Experimental results

formula & method & Young's modulus [GPa] \\
\hline
Cu (film, 500 nm electroplated, aged 7 days in air, annealed 250 C) & experiment & 140 \\
Cr (Im-3m, bcc, approximate, commercially pure metal, 1366 K) & experiment & 207 \\
MgAl2O4 (Fd-3m, ceramic, spinel) & experiment & 268 \\
Al2O3 (ceramic, 99.5% Al2O3 ceramic) & experiment & 359 \\
Ag & experiment & 77 \\
Pd64Ni16P20 (amorphous) & experiment & 92 \\
Pt0.697Ir0.303 (1473 K) & experiment & 192 \\
Si (along [100], 300 K) & experiment & 130 \\
Mo (293 K) & experiment & 334 \\
C (Fd-3m, diamond, typical average value, 298 K) & experiment & 1040 \\
Fe0.9985W0.0015 (minor C, Si, Mn, 0.27% Ni impurities, 298 K) & experiment & 222 \\
TiN & experiment & 340 \\
Fe (refined iron) & experiment & 197 \\
BN (ceramic, hexagonal, hot-pressed, perpendicular to pressing direction, 298 K) & experiment & 50 \\
SiC (ceramic, hot pressed) & experiment & 460 \\
Mo0.600Al0.037N0.363 (film, fcc) & experiment & 412 \\
Al2O3 (ceramic, α) & experiment & 363 \\
MgO (along [111]) & experiment & 343 \\
Si (film, polysilicon, 1.9 um thick) & experiment & 132 \\
Gd & experiment & 56 \\
SrTiO3 & experiment & 303 \\
SiC (ceramic) & experiment & 360 \\
Al (99.5% commercial purity, 298 K) & experiment & 70 \\
Al2O3 (ceramic, 99.5% Al2O3 ceramic) & experiment & 372 \\